Experimental results

According to lab measurements, Cu2Se (polycrystal, ionic part of conductivity, Cu1.96Se environment, for Cu, 853 to 1023 K) has an activation energy of ionic conduction of 0.17 eV. According to lab measurements, BaMoO4 (conductivity at least partly ionic, 1073 to 1323 K) has an activation energy of ionic conduction of 1.1 eV. According to lab measurements, (ZrO2)0.91(Y2O3)0.09 (for O) has an activation energy of ionic conduction of 0.8 eV. According to lab measurements, SrBi2Ta1.85W0.15O9 (ceramic, intrinsic region, for O, 573 to 973 K) has an activation energy of ionic conduction of 1.98 eV. In the laboratory, MgO (undoped, for Mg, 1373 to 1578 K) shows an activation energy of ionic conduction of 2.2 eV. According to lab measurements, TlBr has an activation energy of ionic conduction of 0.7928 eV. In the laboratory, La0.8Sr0.2Ga0.8Mg0.2O2.8 (for O) shows an activation energy of ionic conduction of 0.55 eV. According to lab measurements, NaI (Fm-3m, NaCl structure, 443 to 623 K) has an activation energy of ionic conduction of 0.6 eV.